{"formula": "Fe (dilute Cu solute in Fe host, for Cu, 273 K)", "source": "experimental", "hyperfine field [kOe]": 213}
{"formula": "Fe3O4 (at Sn impurity nuclei, for Sn, 80 K)", "source": "experimental", "hyperfine field [kOe]": 242}
{"formula": "Fe0.941Al0.059 (average over all Fe sites, 2.96 wt% Al, for Fe, 298 K)", "source": "experimental", "hyperfine field [kOe]": 315.3}
{"formula": "La0.8Sr0.2Mn0.8Fe0.2O3 (powder, Fe3+ sextet, 26% abundance, for Fe, 15 K)", "source": "experimental", "hyperfine field [kOe]": 468}